Measured properties

[experimental] Si (2.5e+16 carriers per cm³, p-type, Ga-doped, Hall): hole mobility = 259 cm²/(V s)
[experimental] ZnSe (F-43m, zincblende, unintentionally doped): hole mobility = 28 cm²/(V s)